Laboratory data

Ba(NH2)2 | experimental | melting point 290 °C
SO3 (gamma) | experimental | melting point 16.8 °C